Laboratory data

## C (Fd-3m, diamond, synthetic, isotopically enriched to 99.9% C-12, 298 K)
Experimental results
thermal conductivity: 30 W/(cm K)

## C (Fd-3m, diamond, type I, unirradiated, 450 K)
Experimental results
thermal conductivity: 5.9 W/(cm K)

## Ag (purity at least 99.9%, 8 K)
Experimental results
thermal conductivity: 190 W/(cm K)

## BeO (sample density 2.90 g/cm3)
Experimental results
thermal conductivity: 2.5 W/(cm K)

## Ru (hcp)
Experimental results
thermal conductivity: 1.05 W/(cm K)

## Cu2O (99.96% pure, large single crystal, 161.9 K)
Experimental results
thermal conductivity: 0.0749 W/(cm K)

## Zn (purity at least 99.9%, 4 K)
Experimental results
thermal conductivity: 69.7 W/(cm K)

## Sn (tetragonal, 298 K)
Experimental results
thermal conductivity: 0.64 W/(cm K)

## Mg2Al4Si5O18 (ceramic, cordierite, 373 K)
Experimental results
thermal conductivity: 0.022 W/(cm K)

## Cu (electrolytic (ETP), typical value, 298 K)
Experimental results
thermal conductivity: 3.9 W/(cm K)

## SiC (300 K)
Experimental results
thermal conductivity: 4.9 W/(cm K)

## BeO (298.15 K)
Experimental results
thermal conductivity: 2.74 W/(cm K)

## Fe (high-purity, 300 K)
Experimental results
thermal conductivity: 0.802 W/(cm K)

## Cs8Sn44 (type-I clathrate, 298 K)
Experimental results
thermal conductivity: 0.01 W/(cm K)

## Mo (provisional value, 273.2 K)
Experimental results
thermal conductivity: 1.39 W/(cm K)

## Al2O3 (ceramic, alumina substrate, density 3.89 g/cm3)
Experimental results
thermal conductivity: 0.37 W/(cm K)